Laboratory data

| compound | Curie temperature [°C], measured |
|---|---|
| Mg1.1Fe1.8V0.1O4 (Fd-3m, spinel, quenched from 850 C) | 236 |
| Ba2Zn2Fe12O22 (Y-type hexaferrite) | 130 |
| Mg1.2Fe1.6Sn0.2O4 (Fd-3m, spinel, quenched from 900 C) | 148 |
| Fe3Si (approximate) | 570 |